Laboratory data

formula, source, bulk modulus [GPa]
ThTe, measured, 102